Laboratory data

ErS was studied experimentally, and its bulk modulus equals 101.5 GPa.
As measured, LiI (Fm-3m, rock salt, from stiffness constants) is found to have a bulk modulus of 18.83 GPa.
Yb (measurement temperature between 1 and 300 K) was studied experimentally, and its bulk modulus equals 13.3 GPa.
As measured, LaTe is found to have a bulk modulus of 60.6 GPa.
As measured, K (cubic, 298 K) is found to have a bulk modulus of 3.33 GPa.
As measured, InSb is found to have a bulk modulus of 46.9 GPa.
As measured, NpO2 is found to have a bulk modulus of 200 GPa.
BaTe (cubic, 298 K) was studied experimentally, and its bulk modulus equals 34 GPa.
Fe (bcc) was studied experimentally, and its bulk modulus equals 168 GPa.
As measured, Cd (Reuss value from measured single-crystal elastic constants, 140 K) is found to have a bulk modulus of 50.8 GPa.
B4C (rhombohedral, 298 K) was studied experimentally, and its bulk modulus equals 254 GPa.
As measured, Mg1.82Fe0.18SiO4 (olivine, adiabatic, 298 K) is found to have a bulk modulus of 129.5 GPa.
Co (ε) was studied experimentally, and its bulk modulus equals 190.2 GPa.
K was studied experimentally, and its bulk modulus equals 3.7 GPa.
La (hexagonal) was studied experimentally, and its bulk modulus equals 24.29 GPa.
As measured, Ti0.728Nb0.233Zr0.019Ta0.007O0.013 (Im-3m, β (bcc)) is found to have a bulk modulus of 115.8 GPa.
As measured, Mg2Al14O23 (Fd-3m, spinel, adiabatic, 298 K) is found to have a bulk modulus of 202.63 GPa.
As measured, SiH4 is found to have a bulk modulus of 7.8 GPa.
KAl3Si3O10(OH)2 (muscovite, adiabatic, Voigt-Reuss-Hill average, 298 K) was studied experimentally, and its bulk modulus equals 58.2 GPa.
As measured, GaN (Fm-3m, rock salt, high-pressure phase, bulk sample) is found to have a bulk modulus of 208 GPa.
Zn (298 K) was studied experimentally, and its bulk modulus equals 57 GPa.
KAlSi3O8 (microcline) was studied experimentally, and its bulk modulus equals 55 GPa.
As measured, Zn (polycrystal, 293 K) is found to have a bulk modulus of 69.6 GPa.
As measured, CaAl2Si2O8 (P-1, anorthite) is found to have a bulk modulus of 80 GPa.
Pb (approximate, rounded average value) was studied experimentally, and its bulk modulus equals 50 GPa.
As measured, LiBr (Fm-3m, NaCl type) is found to have a bulk modulus of 25.7 GPa.
As measured, InSb (cubic) is found to have a bulk modulus of 46 GPa.
Sr8Ga16Ge30 (clathrate, 298 K) was studied experimentally, and its bulk modulus equals 64 GPa.
As measured, CsCl (Pm-3m, CsCl structure, from equation-of-state fit) is found to have a bulk modulus of 17 GPa.
Fe3Al2Si3O12 (Ia-3d, almandite (garnet), isothermal, K' fixed at 5.45, 298 K) was studied experimentally, and its bulk modulus equals 168 GPa.
Na0.76Ca0.24Al1.24Si2.76O8 (plagioclase, adiabatic, 298 K) was studied experimentally, and its bulk modulus equals 62 GPa.
RbI (Fm-3m, rock-salt) was studied experimentally, and its bulk modulus equals 12.9 GPa.